{"formula": "InAs (calorimetric, 150 K)", "source": "measured", "Debye temperature [K]": 303}
{"formula": "Hg5Ga2Te8 (77 K)", "source": "measured", "Debye temperature [K]": 151}
{"formula": "CaF2", "source": "measured", "Debye temperature [K]": 474}
{"formula": "Cu (from thermal expansion, thermal expansion)", "source": "measured", "Debye temperature [K]": 325}
{"formula": "C (diamond)", "source": "measured", "Debye temperature [K]": 2050}
{"formula": "Au (from low-temperature specific heat, calorimetric)", "source": "measured", "Debye temperature [K]": 170}
{"formula": "LaSb (Fm-3m, NaCl type)", "source": "measured", "Debye temperature [K]": 190}
{"formula": "K", "source": "measured", "Debye temperature [K]": 91}
{"formula": "Yb (elastic, 0 K)", "source": "measured", "Debye temperature [K]": 117}
{"formula": "NaCl (from heat capacity near T = half theta, calorimetric)", "source": "measured", "Debye temperature [K]": 280}
{"formula": "WC1.007", "source": "measured", "Debye temperature [K]": 617}
{"formula": "CsCl (Pm-3m, CsCl structure, low-temperature limit, elastic, 0 K)", "source": "measured", "Debye temperature [K]": 168}
{"formula": "NaBrO3", "source": "measured", "Debye temperature [K]": 247}
{"formula": "Ta", "source": "measured", "Debye temperature [K]": 258}
{"formula": "C (diamond, calorimetric)", "source": "measured", "Debye temperature [K]": 1830}
{"formula": "Ti (from low-temperature T^3 heat capacity, calorimetric)", "source": "measured", "Debye temperature [K]": 420}
{"formula": "Sm (elastic, 0 K)", "source": "measured", "Debye temperature [K]": 169}
{"formula": "Re (resistivity)", "source": "measured", "Debye temperature [K]": 310}
{"formula": "Pb (fcc, calorimetric, 0 K)", "source": "measured", "Debye temperature [K]": 102}
{"formula": "Co (low-temperature limit, calorimetric)", "source": "measured", "Debye temperature [K]": 443}
{"formula": "Co (calorimetric)", "source": "measured", "Debye temperature [K]": 460}
{"formula": "AgI", "source": "measured", "Debye temperature [K]": 120}
{"formula": "LaSi2 (I41/amd, polycrystal, ThSi2 type, Grüneisen-Bloch fit, 1.2-300 K, resistivity)", "source": "measured", "Debye temperature [K]": 425}
{"formula": "C (Fd-3m, diamond, effective value at T, natural type Ia, calorimetric, 600 K)", "source": "measured", "Debye temperature [K]": 1874}
{"formula": "Mo (Im-3m, bcc, calorimetric)", "source": "measured", "Debye temperature [K]": 460}
{"formula": "C (graphite, low-temperature limit, near 0 K, calorimetric)", "source": "measured", "Debye temperature [K]": 420}
{"formula": "Zn (P63/mmc, hcp)", "source": "measured", "Debye temperature [K]": 327}
{"formula": "W (low-temperature value, T < theta/100, calorimetric)", "source": "measured", "Debye temperature [K]": 400}
{"formula": "Cs (Im-3m, bcc)", "source": "measured", "Debye temperature [K]": 38}
{"formula": "Eu0.1Co4Sb12 (skutterudite, nominal composition, measured void occupancy 7.9%, diffraction)", "source": "measured", "Debye temperature [K]": 266}
{"formula": "La0.78Ga0.22 (amorphous)", "source": "measured", "Debye temperature [K]": 109}
{"formula": "RbBr (Fm-3m, NaCl type, diffraction, 298 K)", "source": "measured", "Debye temperature [K]": 121}